compound	Curie-Weiss temperature (experimental) [K]
Co	1423
LaFe4Sb12 (Im-3, filled skutterudite)	3
Tm (along [10-10])	-17
HoB4 (fit 82-300 K)	-21
NdS1.47 (1e+20 carriers per cm³)	13
Rb2MoBr6	-140
ZrZn2	35
LiNiPO4 (Pnma, orthorhombic)	-79
GdIn3 (Pm-3m, AuCu3 type)	-85
CdCr2S4 (Fd-3m, spinel)	152
NpMn2 (Fd-3m, cubic Laves phase (MgCu2 type))	21
K4MnCl6 (R-3c, K4CdCl6 type, from data below 4 K)	-1.7
Rh1.2Ni0.8MnSn (Fm-3m, L2_1 Heusler)	352
TmFeSi3	74
Nd0.5Ca0.4Sr0.1MnO3	156.76
Mg0.1Mn0.9WO4	-64
Mn0.33NbS2 (P6322)	33
Pt (Fm-3m, fcc, from high-temperature Curie-Weiss fit)	-1096
ZnCr2O4 (spinel)	-380
Gd0.58Si0.42 (amorphous)	111
Fe2GeO4 (Fd-3m, spinel)	-15
Gd3Rh2 (high-temperature phase, measured unannealed)	73
Er0.9Pr0.1 (polycrystal)	39.8
MnS2 (Pa-3, hauerite (pyrite type), fit above 300 K)	-592
ErPt2	1
EuO (fit above 200 K)	81
EuO	77
(Pd0.50Ag0.50)0.99Fe0.01	1
KFe3(SO4)2(OH)6 (R-3m, jarosite)	-800
CrB2 (100 to 600 K)	-1550
GdInCu4 (polycrystal)	-47
CrK(SO4)2(H2O)12	0